Laboratory data

formula, source, nanoindentation hardness [GPa]
"TiFe1.33Sb (polycrystal, half-Heusler, hot-pressed)", lab-measured, 9.5
"NiTi (Pm-3m, film, B2, superelastic film on aluminium alloy substrate)", lab-measured, 4.7